{"formula": "LiTaO3 (at 633 nm, effective rc, clamped)", "source": "lab-measured", "Pockels coefficient [pm/V]": 25.5}
{"formula": "BaTiO3 (at 546 nm, tetragonal (4mm), r51, unclamped)", "source": "lab-measured", "Pockels coefficient [pm/V]": 1640}
{"formula": "Ba0.25Sr0.75Nb2O6 (at 633 nm, r51, unclamped)", "source": "lab-measured", "Pockels coefficient [pm/V]": 42}
{"formula": "ZnO (at 633 nm, r13)", "source": "lab-measured", "Pockels coefficient [pm/V]": -1.4}
{"formula": "CuCl (at 633 nm, cubic, r41, high frequency (clamped))", "source": "lab-measured", "Pockels coefficient [pm/V]": 2.35}
{"formula": "RbTiOPO4 (r33, y-cut)", "source": "lab-measured", "Pockels coefficient [pm/V]": 38.5}
{"formula": "Ba2NaNb5O15 (at 632.8 nm, r23, at 90 MHz)", "source": "lab-measured", "Pockels coefficient [pm/V]": 6.2}
{"formula": "NH4Cl (cubic (23), r41, 77 K)", "source": "lab-measured", "Pockels coefficient [pm/V]": 1.5}